Values from experiment

compound	density (experimental) [g/cm³]
GaAs	5.4
CaSiO3 (wollastonite, natural near-ideal sample)	2.9
Ce (Fm-3m, α, fcc, phase stable below -177 C)	8.2
WOCl4	4